Reported measurements

Task: give the experimental result for GaN (cubic).
Answer: unit cell a = 4.5 Å

Task: give the experimental result for GdCoB4 (298 K).
Answer: unit cell c = 3.453 Å

Q: What unit cell has been measured for Mg12YZn (14H LPSO, 14-layer stacking period, precipitate in directionally solidified Mg-Zn-Y alloy)?
A: c = 36.5 Å.

Q: What unit cell has been measured for Tb2Pb(SiS4)2 (powder)?
A: a = 8.86 Å, c = 26.118 Å.

Q: What unit cell has been measured for Pb2Ni3Se2 (trigonal)?
A: a = 5.616 Å.

Task: give the experimental result for FeSi2 (tetragonal).
Answer: unit cell a = 2.687 Å, c = 5.127 Å

Q: What unit cell has been measured for Sn (grey, cF8)?
A: a = 6.489 Å.

Task: give the experimental result for LaIn3S6 (orthorhombic).
Answer: unit cell a = 4.06 Å, b = 11.84 Å, c = 21.35 Å

Q: What unit cell has been measured for Nb2O5 (ρ, tetragonal)?
A: c = 25.43 Å.

Q: What unit cell has been measured for Ni21In2P6 (Fm-3m, C6Cr23 type)?
A: a = 11.112 Å.

Task: give the experimental result for Tb2(SO4)3(H2O)8 (monoclinic).
Answer: unit cell a = 13.502 Å, b = 6.751 Å, c = 18.275 Å

Task: give the experimental result for CoCl2(H2O)6 (CoCl2·6H2O type, monoclinic).
Answer: unit cell a = 10.34 Å, b = 7.06 Å, c = 6.67 Å

Task: give the experimental result for NaP.
Answer: unit cell a = 6.038 Å, b = 5.643 Å, c = 10.142 Å

Task: give the experimental result for MoC (hexagonal).
Answer: unit cell a = 2.907 Å, c = 2.792 Å

Q: What unit cell has been measured for La2Be2O5 (monoclinic)?
A: a = 7.536 Å, b = 7.348 Å, c = 7.439 Å.

Task: give the experimental result for PbS (Fm-3m, rock salt).
Answer: unit cell a = 5.9 Å

Task: give the experimental result for K3W2Cl9 (hexagonal, K3W2Cl9-related).
Answer: unit cell a = 7.17 Å, c = 16.26 Å

Task: give the experimental result for FePt (tP4).
Answer: unit cell a = 3.85 Å

Q: What unit cell has been measured for TlCuF3 (I4/mcm, tetragonal distorted perovskite)?
A: a = 6.083 Å, c = 7.866 Å.

Q: What unit cell has been measured for Pt3Sc (Pm-3m, ordered Cu3Au type)?
A: a = 3.958 Å.

Task: give the experimental result for Zr5Ga3 (P63/mcm, Mn5Si3 type).
Answer: unit cell a = 8.076 Å, c = 5.742 Å

Q: What unit cell has been measured for Nb3Al (Pm-3n, Cr3Si type)?
A: a = 5.184 Å.

Task: give the experimental result for W2B (I4/mcm, C16).
Answer: unit cell a = 5.57 Å, c = 4.75 Å

Q: What unit cell has been measured for CoGd2Mn2Ge3O12 (Ia-3d, garnet)?
A: a = 12.473 Å.